UO2.83 (hexagonal, orthohexagonal cell axes) | lab-measured | unit cell a = 6.68 Å, b = 3.86 Å, c = 4.17 Å